Experimental results

composition, source, diffusion coefficient [cm²/s]
"Fe0.98Co0.02 (1.98% Co, with 2.2 at% C, for C, 1463 K)", lab-measured, 2.19e-06
"CeO2 (film, chemical diffusion coefficient, electrochemical insertion from propylene carbonate, for Li)", lab-measured, 5.2e-13
"Zn (for Zn, along c, 683.6 K)", lab-measured, 1.2e-08
"Cu2S (interdiffusion, about 5 mol% concentration difference, for Se, 844 K)", lab-measured, 1.1e-09
"Ag (24.9 at% Zn, for Zn, 1023 K)", lab-measured, 1.3e-08
"CuI (β, for Cu, 661 K)", lab-measured, 4.6e-06
"Fe0.6Al0.4 (for H, 298 K)", lab-measured, 5.07e-06
"Si (rounded value, for B, 1423 K)", lab-measured, 1e-12
"Pb (chemical diffusion, 0-1 at.% In, for In, 558 K)", lab-measured, 2.3e-10
"Au0.42Cu0.58 (partial (intrinsic) coefficient in chemical gradient, for Cu, 1043 K)", lab-measured, 4.38e-10
"Al0.042Cr0.109Co0.849 (austenitic (fcc), ternary interdiffusion, diagonal coefficient, solvent as dependent component, for Al, 1373 K)", lab-measured, 5e-11
"La0.9Sr0.1FeO3 (perovskite, oxygen vacancy diffusion coefficient, not tracer; oxygen-deficient, for O, 1273 K)", lab-measured, 6e-06
"Si (for As, 1273 K)", lab-measured, 5e-15
"Fe (α, for H, 1073 K)", lab-measured, 0.00021
"La0.80Sr0.20MnO3 (tracer D*, 1 atm O2, for O, 1273 K)", lab-measured, 1.33e-11
"CuI (for Ag, 722 K)", lab-measured, 2.25e-05